Laboratory data

When ZnO (wurtzite, 4 K) is measured, the zone-centre LO phonon is 70.2 meV. When GaAs (approximate value) is measured, the zone-centre LO phonon is 36 meV. When ZnO (low temperature, from luminescence) is measured, the zone-centre LO phonon is 72 meV. When GaP (k = 0, neutral-donor-doped (n-type)) is measured, the zone-centre LO phonon is 50.2 meV. Researchers measured CdTe (F-43m, zincblende, 4 K) and found that its zone-centre LO phonon is 21.2 meV. Researchers measured InP and found that its zone-centre LO phonon is 45 meV. Researchers measured CdS (bulk, rounded value) and found that its zone-centre LO phonon is 40 meV. When AlN is measured, the zone-centre LO phonon is 113.7 meV.